Measured properties

[lab-measured] SiC (P63mc, 4H, 300 K): electron mobility = 900 cm²/(V s)
[lab-measured] CdSnAs1.4P0.6 (9e+17 carriers per cm³, 300 K): electron mobility = 2100 cm²/(V s)
[lab-measured] In0.72Ga0.28As0.60P0.40 (film, 2.3e+18 carriers per cm³, Ge-doped n-type LPE layer, nominal composition, Hall, 77 K): electron mobility = 1335 cm²/(V s)
[lab-measured] Bi2S3 (ceramic, 2.3e+16 carriers per cm³, undoped, n-type, 94.2% dense, Hall, 298 K): electron mobility = 29.6 cm²/(V s)
[lab-measured] C (Fd-3m, diamond, undoped bulk): electron mobility = 2200 cm²/(V s)
[lab-measured] GaAs (film, 2e+18 carriers per cm³, n-type, epitaxial from gas phase, 300 K): electron mobility = 1650 cm²/(V s)
[lab-measured] GaAs (film, 6.5e+14 carriers per cm³, n-type, Si-doped, MBE, 6 micron thick, Hall, 77 K): electron mobility = 66000 cm²/(V s)
[lab-measured] CdTe (applied field 4200 V/cm, drift, 298 K): electron mobility = 1130 cm²/(V s)
[lab-measured] ZnO (film, n-type, net doping 6e17 cm-3, 50 nm homoepitaxial film on MgZnO buffer, Hall): electron mobility = 90 cm²/(V s)
[lab-measured] In2O3 (film, 4.3e+20 carriers per cm³, Ti-doped, sputtered on glass at 300 C): electron mobility = 80.6 cm²/(V s)
[lab-measured] AlSb (F-43m, zincblende, high purity, 300 K): electron mobility = 200 cm²/(V s)
[lab-measured] PbS (298 K): electron mobility = 700 cm²/(V s)